Q: What unit cell has been measured for Zn2TiO4 (cubic)?
A: a = 8.462 Å.

Q: What unit cell has been measured for PbBa0.8Sr1.2Y0.6Ca0.4Cu3O7.01 (polycrystal, Pb2212, tetragonal, quenched into liquid N2)?
A: a = 3.835 Å, c = 27.5 Å.

Q: What unit cell has been measured for RbAg4I5 (P4132, 298 K)?
A: a = 11.239 Å.

Q: What unit cell has been measured for Cu4O(SeO3)3 (monoclinic)?
A: a = 15.99 Å, b = 13.518 Å, c = 17.745 Å.

Task: give the experimental result for PbMn8O16 (coronadite).
Answer: unit cell a = 9.938 Å, b = 2.868 Å, c = 9.834 Å

Q: What unit cell has been measured for TiFeSi2 (zangboite)?
A: a = 8.605 Å, b = 9.521 Å, c = 7.644 Å.

Q: What unit cell has been measured for Fe2SiO4 (fayalite)?
A: a = 4.818 Å, b = 10.471 Å, c = 6.086 Å.

Q: What unit cell has been measured for HoIrGe2 (YIrGe2 type)?
A: a = 4.244 Å.

Q: What unit cell has been measured for HoNiSb (F-43m, MgAgAs type (half-Heusler))?
A: a = 6.262 Å.

Task: give the experimental result for Nd1.845Ce0.155CuO4.02 (ceramic, annealed 20 h in argon).
Answer: unit cell a = 3.944 Å, c = 12.066 Å

Task: give the experimental result for NdBaSrCu3O6.9 (tetragonal, oxygen content approximate).
Answer: unit cell c = 11.622 Å

Q: What unit cell has been measured for Ba0.88Ca0.12Zr0.12Ti0.88O3 (P4mm, ceramic, tetragonal, 298 K)?
A: a = 4.004 Å, c = 4.006 Å.

Q: What unit cell has been measured for KPbBi3Se6 (hexagonal)?
A: a = 4.19 Å, c = 25.1 Å.

Q: What unit cell has been measured for Tl2Sn2S5 (monoclinic)?
A: a = 11.115 Å, b = 7.723 Å, c = 11.492 Å.

Task: give the experimental result for W2B (tI12).
Answer: unit cell a = 5.56 Å

Task: give the experimental result for MnNi (Im-3m, A2, 1018 K).
Answer: unit cell a = 2.974 Å

Q: What unit cell has been measured for Cd0.5Th0.5AsO4 (I41/amd, zircon)?
A: a = 7.15 Å, c = 6.42 Å.

Q: What unit cell has been measured for ErMnO3 (P63cm, hexagonal YMnO3 type)?
A: a = 6.117 Å, c = 11.435 Å.

Task: give the experimental result for FeTe (NiAs type).
Answer: unit cell a = 3.81 Å

Task: give the experimental result for Cu2(PO4)(OH) (libethenite).
Answer: unit cell a = 8.071 Å, b = 8.403 Å, c = 5.898 Å

Task: give the experimental result for Ni50Mn25Ga21.2Cu3.8 (polycrystal, 7M martensite, ingot, nominal composition, 298 K).
Answer: unit cell a = 4.28 Å, b = 5.49 Å, c = 42.23 Å

Q: What unit cell has been measured for BP (F-43m, zinc blende)?
A: a = 4.53 Å.

Q: What unit cell has been measured for Sn0.4Sb0.6 (rhombohedrally distorted NaCl type)?
A: a = 4.32 Å, c = 10.77 Å.

Task: give the experimental result for V3Sb (Pm-3n, A15).
Answer: unit cell a = 4.939 Å